Values from experiment

- Sr4KLiNb10O30 (tungsten bronze, along c): static permittivity (experimental) 1200